Values from experiment

[measured] YbSi1.4 (YbSi1.4-I, orthorhombic Imm2 superstructure): unit cell = a = 4.16 Å, b = 7.56 Å, c = 23.51 Å
[measured] TiCo (cubic): unit cell = a = 2.99 Å
[measured] Ag51Y14 (P6/m, powder, Ag51Gd14 type): unit cell = a = 12.64 Å, c = 9.3 Å
[measured] Al6N4O3 (12H): unit cell = c = 33.27 Å
[measured] MnAlInO4 (rhombohedral): unit cell = a = 3.32 Å, c = 26.21 Å
[measured] Cu2Sb (P4/nmm, C38 type, tetragonal): unit cell = a = 4 Å, c = 6.1 Å
[measured] AlNi2Ti (Fm-3m, Cu2AlMn type (L21)): unit cell = a = 5.87 Å
[measured] MnSb (P63/mmc, NiAs type (B8)): unit cell = a = 4.13 Å, c = 5.79 Å
[measured] PdTe2 (P-3m1, polycrystal, CdI2 type): unit cell = a = 4.04 Å, c = 5.13 Å
[measured] FePO4 (olivine): unit cell = a = 9.81 Å, b = 5.79 Å
[measured] Li2S (Fm-3m, antifluorite): unit cell = a = 5.71 Å
[measured] ThBi2 (P4/nmm, C38 (Cu2Sb type)): unit cell = a = 4.5 Å, c = 9.31 Å
[measured] PdSi (B31 (MnP type), axes permuted relative to Pnma setting): unit cell = a = 6.13 Å, b = 5.6 Å, c = 3.38 Å
[measured] Au0.687Ag0.313: unit cell = a = 4.07 Å
[measured] Eu (Im-3m, bcc): unit cell = a = 4.57 Å
[measured] CaCd2As2 (P-3m1, CaAl2Si2 type): unit cell = a = 4.39 Å, c = 7.18 Å